- Nb (Im-3m, bcc, for Nb): activation energy of diffusion (experimental) 4.1 eV
- Ni0.486Al0.514 (β, for In, 1273 to 1673 K): activation energy of diffusion (experimental) 2.454 eV
- Ag (dilute impurity, for Sn): activation energy of diffusion (experimental) 1.71 eV
- ZnO (for Zn, 1213 to 1298 K): activation energy of diffusion (experimental) 3.25 eV
- Si (apparent diffusivity, dissociative mechanism, for Au): activation energy of diffusion (experimental) 3.11 eV
- Cu (0-9.25 at% Zn, for Zn, 914 to 1157 K): activation energy of diffusion (experimental) 1.8213 eV
- Pd (from jump frequency, above 100 K, for H): activation energy of diffusion (experimental) 0.23 eV
- Hg0.8Cd0.2Te (fast component, high Hg pressure, interstitial mechanism, at fixed Hg pressure, for Hg, 623 to 773 K): activation energy of diffusion (experimental) 0.61 eV
- Fe (α (bcc), paramagnetic, for Fe): activation energy of diffusion (experimental) 2.5 eV
- Li (self-diffusion, for Li): activation energy of diffusion (experimental) 0.58498 eV
- Ti (α, for H, 773 to 1097 K): activation energy of diffusion (experimental) 0.53685 eV
- Si (for O, 973 to 1433 K): activation energy of diffusion (experimental) 2.53 eV